Measured properties

| formula | thermal conductivity [W/(m K)], experimental |
|---|---|
| SiC (ceramic, commercial sintered ceramic, 295 K) | 110 |
| Mo2B5 (approximate, 1173 K) | 27 |
| Al2O3 (ceramic) | 18 |
| Al2O3 (573 K) | 19.7 |
| CaCO3 (R-3c, calcite, along c, 83 K) | 29.3 |
| Cu0.71Zn0.29 (brass, composition converted from weight percent, 573.15 K) | 113.97 |
| Au (highest-purity specimen, 1200 K) | 262 |
| SiC (film, 1800 K) | 26.3 |
| BN (hexagonal, pyrolytic BN, along c, 373 K) | 1.72 |
| Ag0.809In0.142Cd0.049 (298 K) | 55 |
| Ca0.5Yb0.5Zn2Sb2 (P-3m1, CaAl2Si2 type, 298 K) | 1.3 |
| KH2PO4 (298 K) | 1.3395 |
| MgAl2O4 (Fd-3m, spinel, 1273 K) | 6 |
| La2.03S3 (I-43d, γ, Th3P4 type, lattice part, electronic part subtracted by Wiedemann-Franz law, 1400 K) | 0.83 |
| Sn (293 K) | 64.4 |
| BaF2 | 11.7 |
| SnSe (lattice part, undoped, along a, 300 K) | 1.2 |
| GdB6 (ceramic, total, hot-pressed sample, 298 K) | 20.5 |
| Al2O3 (ceramic) | 37.68 |
| Ta (highest-purity specimen, 100 K) | 59 |
| Ti (573 K) | 19 |
| BeO (single crystal or low-porosity sintered, 373 K) | 220 |
| ZrBe13 (cubic, 1700 K) | 36 |
| Bi2Te3 (tetradymite, 298 K) | 1.9 |
| Fe (highest-purity specimen, 600 K) | 55 |
| Ag0.85Ga0.85In0.15Te2 (lattice part, 850 K) | 0.08 |
| Ni (293 K) | 81 |
| Zn0.97Ni0.03O (precipitation synthesis, 973 K) | 8 |
| Si3N4 (ceramic, β, sintered reaction-bonded, Y2O3-MgO additives, high-purity Si powder, 99.5% dense) | 101.2 |
| La2Be2O5 (Nd-doped) | 5 |
| Cu (high-conductivity commercial copper) | 390 |
| Cr3C2 (rhombic) | 19.2 |